Measured properties

Y (P63/mmc, α, hcp, Mg type, for Y-Y) by measurement -> bond length 3.56 Å
CaMgSi2O6 (diopside, mean over octahedral M1 site, for Mg-O) by measurement -> bond length 2.077 Å
BaS (for Ba-S) by measurement -> bond length 3.175 Å